[experimental] Mo0.220Re0.177Ru0.200Ir0.191Pt0.212 (hcp): superconducting temperature = 1.06 K
[experimental] NbB2 (approximate; inhomogeneous sample, Tc varies 0-9.1 K with boron excess): superconducting temperature = 7 K